compound & method & formation enthalpy [kcal/mol] \\
\hline
LaCl3 (298 K) & experiment & -254.9 \\
CuO & experiment & -35 \\